[measured] Fe: linear thermal expansion coefficient = 11.49 10⁻⁶/K
[measured] Nd (273 to 373 K): linear thermal expansion coefficient = 7.4 10⁻⁶/K
[measured] Nb2AlC (211 MAX phase, along c): linear thermal expansion coefficient = 6.8 10⁻⁶/K
[measured] U (polycrystal, high purity, β-treated, 298 K): linear thermal expansion coefficient = 14.7 10⁻⁶/K
[measured] Al2O3 (ceramic, 298 to 1773 K): linear thermal expansion coefficient = 9.6 10⁻⁶/K
[measured] CsI: linear thermal expansion coefficient = 47 10⁻⁶/K
[measured] U3Si (δ, 1043 to 1203 K): linear thermal expansion coefficient = 17.2 10⁻⁶/K
[measured] SiO2 (amorphous, listed as quartz, values of fused quartz): linear thermal expansion coefficient = 0.4 10⁻⁶/K
[measured] LiYF4 (along a): linear thermal expansion coefficient = 13 10⁻⁶/K
[measured] Mg2Al4Si5O18 (cordierite, 273 to 1273 K): linear thermal expansion coefficient = 2.48 10⁻⁶/K
[measured] ZnS (polycrystal, multispectral grade, vapor deposited, 773 K): linear thermal expansion coefficient = 7 10⁻⁶/K
[measured] CaF2 (Fm-3m, fluorite): linear thermal expansion coefficient = 19.2 10⁻⁶/K
[measured] Se (P3121, α (trigonal, metallic), average coefficient above room temperature, along c): linear thermal expansion coefficient = -17 10⁻⁶/K
[measured] Ni0.437Pd0.563 (well-annealed alloy, 30 wt% Ni, 500 K): linear thermal expansion coefficient = 17.4 10⁻⁶/K
[measured] BeO (ceramic, 800 K): linear thermal expansion coefficient = 9.5 10⁻⁶/K
[measured] W (slope at 0 C from quadratic length fit, 273 K): linear thermal expansion coefficient = 4.28 10⁻⁶/K
[measured] Al6Si2O13 (mullite, 71.2% Al2O3, 28.6% SiO2, along a, 573 to 1173 K): linear thermal expansion coefficient = 3.9 10⁻⁶/K
[measured] Fe (α, 293 K): linear thermal expansion coefficient = 11.8 10⁻⁶/K
[measured] Pb5(PO4)3F (β, monoclinic apatite, along a, 1123 to 1173 K): linear thermal expansion coefficient = 79.8 10⁻⁶/K
[measured] Cu (10 K): linear thermal expansion coefficient = 0.03 10⁻⁶/K
[measured] SiC (3C): linear thermal expansion coefficient = 2.77 10⁻⁶/K
[measured] NaF (Fm-3m, NaCl structure, 600 K): linear thermal expansion coefficient = 41.2 10⁻⁶/K
[measured] Th0.15Ce0.70Zr0.15O2 (Fm-3m, fluorite, 293 to 1473 K): linear thermal expansion coefficient = 11.58 10⁻⁶/K
[measured] MgO (Fm-3m, periclase, 313 K): linear thermal expansion coefficient = 10.43 10⁻⁶/K
[measured] Pr (polycrystal, α, 298 K): linear thermal expansion coefficient = 6.7 10⁻⁶/K
[measured] SiO2 (quartz, in the basal plane, 298 K): linear thermal expansion coefficient = 13.71 10⁻⁶/K
[measured] Ca0.8Mg1.2Si2O6 (clinopyroxene, along c, 143 to 973 K): linear thermal expansion coefficient = 6.8 10⁻⁶/K
[measured] SiC (P63mc, 6H, in the basal plane, 273 to 696 K): linear thermal expansion coefficient = 4.2 10⁻⁶/K
[measured] SiO2 (amorphous, film, thermal oxide): linear thermal expansion coefficient = 0.4 10⁻⁶/K
[measured] Be (in the basal plane, 473 K): linear thermal expansion coefficient = 15.9 10⁻⁶/K
[measured] EuB6 (300 K): linear thermal expansion coefficient = 6.86 10⁻⁶/K
[measured] CsAlSiO4 (powder, ABW framework type zeolite, orthorhombic, along b, 293 to 1273 K): linear thermal expansion coefficient = 0.36 10⁻⁶/K